Values from experiment

- Pb3SeO5 (plumboselite, orthorhombic, calculated from X-ray cell): density (experimental) 8 g/cm³
- FeSO4(H2O)7 (melanterite, given as specific gravity): density (experimental) 1.9 g/cm³
- K2Pb(SO4)2 (trigonal, directly measured density): density (experimental) 4.3 g/cm³
- CsBr (260 K): density (experimental) 4.5 g/cm³
- MgCr2O4 (magnesiochromite): density (experimental) 4.4 g/cm³
- Zn (approximate, 298 K): density (experimental) 7.1 g/cm³
- PbSiO3 (P2/c, alamosite, calculated from unit cell): density (experimental) 6.3 g/cm³
- Bi0.9Dy0.1FeO3 (ceramic, X-ray density, nominal composition, minor impurity phases present): density (experimental) 8.3 g/cm³
- Sb (293 K): density (experimental) 6.7 g/cm³
- PbI2: density (experimental) 6.2 g/cm³
- Hg2Cl2 (calomel, 293 K): density (experimental) 7.2 g/cm³
- Mg2SiO4 (Fd-3m, γ, ringwoodite, calculated from X-ray cell): density (experimental) 3.6 g/cm³
- Si3N4 (amorphous, film, pyrolytic film deposited at 850 C, NH3/SiH4 = 100, measured N/Si 1.31): density (experimental) 2.8 g/cm³
- Cr2O3 (true specific gravity after heating at 1000 C): density (experimental) 5 g/cm³
- Sr: density (experimental) 2.7 g/cm³
- FeSi2 (β): density (experimental) 4.9 g/cm³
- ZrSiO4 (I41/amd, zircon, not metamict): density (experimental) 4.7 g/cm³
- Bi0.85Nd0.15FeO3 (ceramic, X-ray density, nominal composition, minor impurity phases present): density (experimental) 8.2 g/cm³
- CuI (288 to 298 K): density (experimental) 5.6 g/cm³
- Nd: density (experimental) 7 g/cm³
- VN (cubic): density (experimental) 6.1 g/cm³
- Cu7Hg6 (kolymite, measured directly): density (experimental) 13 g/cm³
- BaCO3 (witherite, listed as specific gravity): density (experimental) 4.3 g/cm³
- Mg(OH)2 (brucite, printed as relative density): density (experimental) 2.4 g/cm³
- Ni2SiO4 (Fd-3m, spinel, from X-ray cell): density (experimental) 5.3 g/cm³
- Yb2SiO5 (C2/c, monoclinic, Y2SiO5 type): density (experimental) 7.2 g/cm³
- CaZnAsO4(OH) (P212121, austinite, calculated from lattice constants): density (experimental) 4.4 g/cm³
- CsH: density (experimental) 3.4 g/cm³
- MnO (manganosite, 298 K): density (experimental) 5.3 g/cm³
- Cs2LiYCl6 (elpasolite, Ce-doped): density (experimental) 3.3 g/cm³
- SiO2 (low quartz): density (experimental) 2.6 g/cm³
- Pu (δ', face-centred tetragonal, 720 K): density (experimental) 16 g/cm³